Sr8Fe3N8 (monoclinic Sr8[FeN3]2[FeN2]) was studied experimentally, and its Curie-Weiss temperature equals -55 K.
As measured, CaLaBaCu2.91Fe0.09O7 (Curie-Weiss fit 80-300 K with constant term) is found to have a Curie-Weiss temperature of 6.52 K.
CoCl2 (Curie-Weiss fit to paramagnetic susceptibility) was studied experimentally, and its Curie-Weiss temperature equals 33 K.
As measured, Eu3Ni7B2 is found to have a Curie-Weiss temperature of -30 K.